| composition | refractive index, experimental |
|---|---|
| Be3Al2Si6O18 (at 589 nm, beryl, synthetic, pink core and green rind, probably Cr and Mn doped, in the basal plane) | 1.6 |
| NaCaAlF6(H2O) (C2/c, at 589 nm, pachnolite, middle principal value) | 1.4 |
| Al2SiO5 (at 589 nm, kyanite, least principal value) | 1.7 |
| Mg2UO2(CO3)3(H2O)18 (at 589 nm, bayleyite, greatest principal value) | 1.5 |
| SrSO4 (at 589 nm, celestite, average for natural mineral, middle principal value) | 1.6 |
| LiIO3 (at 2249.3 nm, in the basal plane, 298 K) | 1.8 |
| (CaSiO3)(CaCO3)(CaSO4)(H2O)15 (at 589 nm, thaumasite, relative to air, along c) | 1.5 |
| Na2SO4 (at 589 nm, β (Wyrouboff), approximate, quenched from 195-215 C, mixed with other phases, greatest principal value) | 1.5 |
| CaB2(SiO4)2 (at 589 nm, danburite, least principal value) | 1.6 |
| Ta2O5 (amorphous, film, at 488 nm, thermally oxidised sputtered tantalum) | 2.3 |
| Si (Fd-3m, diamond, 298 K) | 3.4 |
| TiO2 (film, at 640 nm, ALD film, 60 nm thick, 428 K) | 2.4 |
| KBF4 (rhombic, greatest principal value) | 1.3 |
| MgF2 (film, approximate, in the visible) | 1.4 |
| YPO4 (I41/amd, at 589 nm, xenotime, along c) | 1.8 |
| MnSiO3 (at 589 nm, rhodonite) | 1.7 |
| LiH2PO3 (at 530 nm, greatest principal value) | 1.6 |
| BaSO4 (at 589 nm, barite, greatest principal value) | 1.6 |
| AlN (P63mc, at 230 nm, wurtzite) | 2.5 |
| AlPO4(H2O)2 (at 589 nm, metavariscite, small grains, middle principal value) | 1.6 |
| GaSb (F-43m, zincblende, at photon energy near the band gap, 300 K) | 3.8 |
| TiO2 (P42/mnm, at 598 nm, rutile, in the basal plane, 298 K) | 2.6 |
| Na2H2P2O7 (single listed value) | 1.5 |
| C (amorphous, film, nearly constant over 0.6-5 eV; hydrogen-free, ion-beam deposited at 200 eV, 298 K) | 2.6 |